Laboratory data

According to lab measurements, Au0.928Cu0.072 (interdiffusion, for Cu, 659 to 827 K) has a diffusion prefactor D0 of 0.0156 cm²/s.
According to lab measurements, Cu (for O, 873 to 1223 K) has a diffusion prefactor D0 of 0.075 cm²/s.
In the laboratory, Si (vacancy mechanism, for P) shows a diffusion prefactor D0 of 3.85 cm²/s.
According to lab measurements, Fe0.992Al0.008 (for Fe, 973 to 1173 K) has a diffusion prefactor D0 of 0.29 cm²/s.
In the laboratory, Fe (Fm-3m, polycrystal, γ, for Fe, 1444 to 1634 K) shows a diffusion prefactor D0 of 0.49 cm²/s.
In the laboratory, PbTe (for Sn, 873 to 1073 K) shows a diffusion prefactor D0 of 3.1e-07 cm²/s.
In the laboratory, AgBr (for Ag, 618 to 683 K) shows a diffusion prefactor D0 of 680 cm²/s.
According to lab measurements, GaP (concentration dependence not accounted for, for Zn) has a diffusion prefactor D0 of 1 cm²/s.
According to lab measurements, TaC0.98 (for C, 2473 to 3073 K) has a diffusion prefactor D0 of 3.9 cm²/s.
In the laboratory, Mg (for Mg, in the basal plane) shows a diffusion prefactor D0 of 1.5 cm²/s.
In the laboratory, InP (F-43m, zincblende, for Cu) shows a diffusion prefactor D0 of 0.0038 cm²/s.
According to lab measurements, Ti (α, chemical diffusion, for N, 1623 to 1973 K) has a diffusion prefactor D0 of 0.2 cm²/s.